Values from experiment

formula	heat of fusion (experimental) [kJ/mol]
Al2O3 (ceramic)	110
Al (99.99% purity)	10.47